Experimental results

Y5Ge3 (P63/mcm, D8_8) was studied experimentally, and its unit cell equals a = 8.49 Å, c = 6.36 Å.
LaNi4Mn (polycrystal) was studied experimentally, and its unit cell equals a = 5.089 Å, c = 4.082 Å.
Na5LuSi4O12 (R32) was studied experimentally, and its unit cell equals a = 21.926 Å, c = 12.556 Å.
LuFeO3 was studied experimentally, and its unit cell equals a = 5.213 Å, b = 5.547 Å, c = 7.565 Å.
As measured, (Mg0.1Fe0.9)2SiO4 (Fd-3m, spinel, synthesised at high pressure) is found to have a unit cell of a = 8.218 Å.
As measured, Tl1.64Ba2Ca1.87Cu3.11O10 (tetragonal, unspecified oxygen excess) is found to have a unit cell of a = 3.822 Å, c = 36.26 Å.
As measured, PbF2 (Fm-3m, cubic) is found to have a unit cell of a = 5.951 Å.
SbSeI (298 K) was studied experimentally, and its unit cell equals a = 8.65 Å, b = 10.38 Å, c = 4.12 Å.
Cu2O(SO4) (dolerophanite) was studied experimentally, and its unit cell equals a = 9.37 Å, b = 6.319 Å, c = 7.639 Å.
As measured, NaCa5H4(AsO4)5(H2O)4 (mcnearite) is found to have a unit cell of a = 13.5 Å, b = 14.1 Å, c = 6.95 Å.
LuGaCuO4 (R-3m, (1,1)-type) was studied experimentally, and its unit cell equals a = 3.441 Å.
As measured, BC5N (cubic, shock-synthesized) is found to have a unit cell of a = 3.581 Å.
As measured, KPaO3 (cubic perovskite) is found to have a unit cell of a = 4.341 Å.
As measured, CuAu (orthorhombic) is found to have a unit cell of a = 3.676 Å, b = 3.956 Å, c = 39.72 Å.
Zn3BPO7 (β, hexagonal) was studied experimentally, and its unit cell equals a = 8.462 Å.
Hf45Rh55 (CsCl type, tetragonally distorted) was studied experimentally, and its unit cell equals a = 3.12 Å, c = 3.41 Å.
Zn3(PS4)2 (cubic) was studied experimentally, and its unit cell equals a = 12.95 Å.
Ni10P3Sn (T1, Ni10P3Sn type) was studied experimentally, and its unit cell equals a = 7.681 Å.
La(BO2)3 (monoclinic) was studied experimentally, and its unit cell equals a = 6.509 Å, b = 8.172 Å, c = 7.983 Å.
As measured, K2.4Ga2.4Si1.6Se8 (tetragonal) is found to have a unit cell of a = 8.2 Å, c = 6.146 Å.
NdSb (Fm-3m, B1) was studied experimentally, and its unit cell equals a = 6.321 Å.
Sc (P63/mmc, β, A3) was studied experimentally, and its unit cell equals a = 3.315 Å, c = 5.278 Å.
As measured, Co17Y2 (P63/mmc, powder, Th2Ni17 type, not corrected for refraction, 40 K) is found to have a unit cell of a = 8.329 Å, c = 8.119 Å.
CrSi2 was studied experimentally, and its unit cell equals a = 4.431 Å, c = 6.364 Å.